NbB2 (ceramic, hexagonal, 296 K) was studied experimentally, and its thermal conductivity equals 17 W/(m K).
UO2 (polycrystal, 373 K) was studied experimentally, and its thermal conductivity equals 8 W/(m K).